Experiment gives CsF (Fm-3m, NaCl structure, 75 K) a static permittivity of 7.41. Experiments find that CaCO3 (calcite, at 10 kHz, in the basal plane, 293 K) has a static permittivity of 8.5. Experiment gives Pb0.85Ca0.13Sr0.02Ti0.98Fe0.02O3 (ceramic, poled at 6 kV/mm, constant stress, along poling axis, along c) a static permittivity of 150. Experiment gives Sc2O3 (bixbyite) a static permittivity of 14. Experiments find that Bi0.71Ba0.29Fe0.696Ti0.297Zn0.007O3 (ceramic, perovskite, eps33 at constant stress, coarse-grained, doped with 0.22 wt% MnO2) has a static permittivity of 660. Experiments find that NiK2(SO4)2(H2O)6 (monoclinic, static (infinite wavelength), along b) has a static permittivity of 7.06. Experiments find that Pb(Mg0.2167Nb0.4333Ti0.35)O3 (ceramic, perovskite, poled ceramic, perpendicular to poling axis, constant stress, in the basal plane, 298 K) has a static permittivity of 4610. Experiments find that Si3N4 (amorphous, film, thick film, MOCVD) has a static permittivity of 7. Experiment gives CuCl (cubic (-43m), constant strain) a static permittivity of 8.3. Experiment gives ZnO (film, effective thin-film value, clamped, along c) a static permittivity of 10.9. Experiments find that In0.53Ga0.47As has a static permittivity of 13.77. Experiment gives Na0.5K0.5Nb0.995Mn0.005O3 (flux grown) a static permittivity of 424. Experiments find that ZnO (P63mc, wurtzite, along c) has a static permittivity of 8.91. Experiments find that Ba2Ti9O20 (ceramic, at microwave frequency) has a static permittivity of 38. Experiment gives K4Sr21Nb54O158 (tetragonal tungsten bronze, polydomain, at 15 kHz, along c, 295 K) a static permittivity of 1500. Experiment gives La2O3 (film) a static permittivity of 20. Experiments find that Al2O3 (R-3c, sapphire (α), at 1 MHz) has a static permittivity of 10. Experiments find that SiO2 (amorphous, fused, at 1 MHz) has a static permittivity of 3.8. Experiment gives Sr4Ta2O9 (ceramic, at microwave frequency) a static permittivity of 38. Experiment gives PbS a static permittivity of 170. Experiments find that SiO2 (amorphous, fused quartz, at 1 MHz) has a static permittivity of 3.9. Experiment gives VO2 (monoclinic, low-temperature insulating phase, approximate) a static permittivity of 30. Experiments find that Ba0.8Na0.4Nb2O6 (orthorhombic (mm2), along c) has a static permittivity of 50. Experiment gives Ba5Nb4O15 (ceramic, 5H hexagonal perovskite, microwave frequency) a static permittivity of 40.